When Pb0.90Zr0.10F2.20 (for F) is measured, the activation energy of ionic conduction is 0.37 eV.

Researchers measured AgCl (cation vacancy contribution, for Ag, 433 to 653 K) and found that its activation energy of ionic conduction is 0.99 eV.

When Al2O3 (extrinsic, Si-doped, mobility enthalpy, Al vacancies assumed carriers, for Al) is measured, the activation energy of ionic conduction is 3.58 eV.

When Ce0.8Sm0.16Sr0.03Ba0.01O1.88 (ceramic, total conductivity in air, oxygen content nominal, for O, 873 to 1173 K) is measured, the activation energy of ionic conduction is 0.81 eV.

Researchers measured LiBr (713 to 813 K) and found that its activation energy of ionic conduction is 1.29 eV.

Researchers measured Li1.15Y0.15Zr1.85(PO4)3 (ceramic, NASICON-type, spark plasma sintered, for Li) and found that its activation energy of ionic conduction is 0.39 eV.

Researchers measured KI (intrinsic, for K) and found that its activation energy of ionic conduction is 1.5 eV.

When Nd2Zr2O7 (Fd-3m, pyrochlore, for O) is measured, the activation energy of ionic conduction is 0.77 eV.

Researchers measured SiO2 (amorphous, film, activation energy of ion drift mobility in bulk oxide, for Na) and found that its activation energy of ionic conduction is 0.66 eV.

When PbI2 (high-temperature term of two-exponential fit, 423 to 648 K) is measured, the activation energy of ionic conduction is 1.2926 eV.

Researchers measured TlCl and found that its activation energy of ionic conduction is 0.7842 eV.

When PbSnF4 (ß, for F) is measured, the activation energy of ionic conduction is 0.14 eV.

When H2O (ice, for H, 260 K) is measured, the activation energy of ionic conduction is 0.55 eV.

When Li6PS5Br (F-43m, polycrystal, argyrodite, annealed after ball milling, for Li) is measured, the activation energy of ionic conduction is 0.17 eV.

Researchers measured Th0.96Ca0.04O1.96 (ceramic, fluorite, total conductivity in air, above 1100 C, for O) and found that its activation energy of ionic conduction is 1.06 eV.

When NaBr (high-temperature range, from ln(sigma) vs 1/T, 873 to 1003 K) is measured, the activation energy of ionic conduction is 1.6675 eV.

When NaCl (from fit of sigma, not sigma T, 723 to 1073 K) is measured, the activation energy of ionic conduction is 1.9 eV.

When AlCl3 (polycrystal, 433 to 462 K) is measured, the activation energy of ionic conduction is 0.85 eV.

When La0.99Ca0.01F2.99 (ceramic, LaF3 type solid solution, for F, 576 to 777 K) is measured, the activation energy of ionic conduction is 0.25 eV.

When Ag2HgI4 (F-43m, α, enthalpy of activation of motion, for Ag) is measured, the activation energy of ionic conduction is 0.33 eV.

When RbAg4I5 (fast ion conductor, near room temperature) is measured, the activation energy of ionic conduction is 0.09 eV.

When BaF2 (from sigma T fit, 893 to 1173 K) is measured, the activation energy of ionic conduction is 1.64 eV.

When Na2SiO3 (amorphous, glass, for Na) is measured, the activation energy of ionic conduction is 0.64 eV.

Researchers measured CuBr (α, 743 to 764 K) and found that its activation energy of ionic conduction is 0.04 eV.

When HfO2 (ceramic, at pO2 of 1e-10 bar, low-density ceramic, for O) is measured, the activation energy of ionic conduction is 1.05 eV.

When KI (intrinsic, for I) is measured, the activation energy of ionic conduction is 2.28 eV.

When Al10.34Mg0.66O17(H(H2O)2)1.66 (β''-alumina, for H) is measured, the activation energy of ionic conduction is 0.17 eV.

Researchers measured (CeO2)0.85(CaO)0.15 (Fm-3m, fluorite, for O) and found that its activation energy of ionic conduction is 0.75 eV.

Researchers measured AgCl (interstitial contribution, from sigma times T, for Ag, 323 to 523 K) and found that its activation energy of ionic conduction is 0.78 eV.

Researchers measured (ZrO2)0.86(Nd2O3)0.14 (total conductivity in air, for O, 673 to 1073 K) and found that its activation energy of ionic conduction is 1.17 eV.

When Ce0.8Gd0.2O1.9 (Fm-3m, ceramic, fluorite, for O) is measured, the activation energy of ionic conduction is 0.78 eV.

When LiF (613 to 813 K) is measured, the activation energy of ionic conduction is 0.7 eV.